{"formula": "KIO3 (III (triclinic), triclinic cell, alpha 54.4, beta 125.3, gamma 90.6 deg, 295 K)", "source": "measured", "unit cell": "a = 8.92 Å, b = 8.94 Å, c = 7.71 Å"}
{"formula": "NaAlSi2O6 (jadeite)", "source": "measured", "unit cell": "a = 9.44 Å, b = 8.57 Å, c = 5.22 Å"}
{"formula": "Rb0.75Mn0.75Ti1.25O4", "source": "measured", "unit cell": "a = 3.93 Å, b = 15.92 Å, c = 2.99 Å"}
{"formula": "In(In0.5Fe0.5)O3(ZnO)13 (triclinic, subcell of modulated structure, gamma = 87 deg)", "source": "measured", "unit cell": "a = 5.7 Å, b = 40 Å, c = 3.3 Å"}